Experiments find that CaC2 (298 K) has a standard entropy of 70.29 J/(mol K).

Experiment gives FeCl2 (lawrencite, 298.15 K) a standard entropy of 118 J/(mol K).

Experiment gives Li2SO4(H2O) (298 K) a standard entropy of 163.6 J/(mol K).

Experiment gives NH4Br (cubic, 298 K) a standard entropy of 113 J/(mol K).

Experiments find that CaMgSi2O6 (diopside, 298.15 K) has a standard entropy of 142 J/(mol K).

Experiments find that Ca2SiO4 (Ca-olivine, 298.15 K) has a standard entropy of 120.5 J/(mol K).

Experiments find that Bi2Se3 (R-3m, 298 K) has a standard entropy of 239.7 J/(mol K).

Experiments find that Ga (298 K) has a standard entropy of 41.02 J/(mol K).

Experiment gives Li2BeF4 a standard entropy of 124.7 J/(mol K).

Experiment gives CaBr2 (Pnnm, 298 K) a standard entropy of 129.7 J/(mol K).

Experiments find that CaSO4(H2O)0.5 (α-hemihydrate, 298.15 K) has a standard entropy of 130.54 J/(mol K).

Experiment gives La2S3 (rhomb, 298 K) a standard entropy of 165 J/(mol K).

Experiment gives UO2(NO3)2(H2O)6 (298.15 K) a standard entropy of 505.6 J/(mol K).

Experiments find that Mo (298 K) has a standard entropy of 28.71 J/(mol K).

Experiment gives PdCl2 (298 K) a standard entropy of 103.8 J/(mol K).

Experiments find that NaCl (halite, 298.15 K) has a standard entropy of 69.6 J/(mol K).